In the laboratory, Cu2O (film, epitaxial on MgO (110), optical absorption) shows an optical gap of 2.4 eV.
According to lab measurements, ZnO (film, 9.5e+19 carriers per cm³, no Al doping, n-type) has an optical gap of 3.4 eV.
In the laboratory, ZnO (P63mc, film, wurtzite, optical transmission) shows an optical gap of 3.3 eV.
According to lab measurements, In1.66Ga0.34O3 (film, 10 nm thick ALD film) has an optical gap of 3.7 eV.